formula & method & unit cell \\
\hline
ErRh4B4 (I41/acd, LuRu4B4 type) & experiment & a = 7.461 Å, c = 14.804 Å \\
CuGaTe2 (I-42d, chalcopyrite, 298 K) & experiment & a = 6.012 Å \\
La(Ni0.5Ti0.5)O3 (perovskite) & experiment & a = 3.93 Å \\
EuBa2Cu3O7 & experiment & a = 3.85 Å, b = 3.88 Å, c = 11.77 Å \\
Sc6Co8Al15 (Fm-3m, Th6Mn23 type) & experiment & a = 12.09 Å \\
Li2FeSiO4 (Pmn21) & experiment & a = 6.269 Å, b = 5.345 Å, c = 4.962 Å \\
LuH3 (hexagonal) & experiment & a = 3.558 Å, c = 6.443 Å \\
La9.5Si5.75Mg0.25O26 (P63, powder, apatite) & experiment & a = 9.723 Å, c = 7.193 Å \\
Pb5Sb4S11 (α, boulangerite, monoclinic) & experiment & b = 23.54 Å \\
Al2(PO4)(OH)3(H2O) (senegalite) & experiment & a = 9.693 Å, b = 7.596 Å, c = 7.66 Å \\
LiCoO2 (hexagonal layered) & experiment & a = 2.805 Å, c = 14.06 Å \\
Al2O3 (eta, cubic spinel) & experiment & a = 7.9 Å \\
LiYbO2 (I41/amd, powder, tetragonal) & experiment & a = 4.39 Å, c = 10.1 Å \\
SrTiO3 (cubic perovskite, Nb-doped substrate) & experiment & a = 3.905 Å \\
Ce2Pb3Sn3S12 (orthorhombic) & experiment & a = 3.958 Å, b = 20.275 Å, c = 11.59 Å \\
Ge0.5Na0.5Sb0.5Te1.5 (cubic, quenched, metastable) & experiment & a = 6.176 Å \\